Laboratory data

formula	density (measured) [g/cm³]
Ca19Al(Al10Mg2)Si18O69(OH)9 (P4/n, alumovesuvianite)	3.36
KGa(SO4)2(H2O)12 (alum)	1.895
Cu2GeS3 (ZnS type)	4.39
Cd4GeSe6 (monoclinic, calculated from X-ray cell)	5.75
MgO (Fm-3m, ceramic, rock-salt, guideline value, technical ceramic)	3.58
Cd(NO3)2(H2O)4 (orthorhombic, 298 K)	2.45
Al2SiO5 (sillimanite, specific gravity of mineral)	3.2
NiTe (P63/mmc, powder, NiAs type)	8.37
Sm2O3 (approximate)	7.43
Ag3AuTe2 (petzite, cubic, natural mineral, 298 K)	9.214
K2Co(SO4)2(H2O)6 (monoclinic)	2.218
Cu2O (Pn-3m, cuprite, calculated from X-ray cell, 298 K)	6.15
NiSb (P63/mmc, breithauptite)	8.23
As (293 K)	5.781
Co (given as specific gravity)	8.8
WS2 (X-ray density)	7.725